Reported measurements

In the laboratory, Pd shows a stacking-fault energy of 0.18 J/m².
In the laboratory, C (Fd-3m, diamond, intrinsic) shows a stacking-fault energy of 0.29 J/m².
According to lab measurements, CoSi2 ((001) face, a/2[100] fault on (001), approximate, crystal deformed at 673 K) has a stacking-fault energy of 0.17 J/m².
According to lab measurements, GaAs (F-43m, zincblende, undoped, approximate) has a stacking-fault energy of 0.05 J/m².
According to lab measurements, CdTe (F-43m, zincblende) has a stacking-fault energy of 0.009 J/m².
In the laboratory, Ag (bulk specimen, 873 K) shows a stacking-fault energy of 0.018 J/m².
In the laboratory, Cu0.927Sn0.073 (intrinsic fault, 298 K) shows a stacking-fault energy of 0.015 J/m².
In the laboratory, TiAl (P4/mmm, (111) face, γ, L1_0, superlattice intrinsic stacking fault) shows a stacking-fault energy of 0.14 J/m².
According to lab measurements, Ni3Al (Pm-3m, (111) face, L12, superlattice intrinsic stacking fault, approximate value, near-stoichiometric) has a stacking-fault energy of 0.01 J/m².
In the laboratory, Cu0.9Al0.1 (approximate value, 4.5 wt% Al) shows a stacking-fault energy of 0.012 J/m².
In the laboratory, NaAl11O17 (beta alumina, undoped, first of two analysis methods) shows a stacking-fault energy of 0.0016 J/m².
In the laboratory, Cu (fcc, intrinsic fault) shows a stacking-fault energy of 0.045 J/m².
In the laboratory, Ag (fcc, approximate) shows a stacking-fault energy of 0.022 J/m².
In the laboratory, Cu0.94Ga0.06 (intrinsic fault, 298 K) shows a stacking-fault energy of 0.03 J/m².